Experimental results

| composition | zone-centre LO phonon [cm⁻¹], measured |
|---|---|
| GaSb (300 K) | 240 |
| InAs (F-43m, zincblende) | 242 |
| ZnSe (film, epitaxial on GaAs, 300 K) | 252 |
| BeO (P63mc, bromellite, A1, along c) | 1085 |
| GaAs (300 K) | 292 |
| SrO (cubic) | 487 |
| InN (P63mc, film, wurtzite, A1, 298 K) | 570 |
| CdSe | 209 |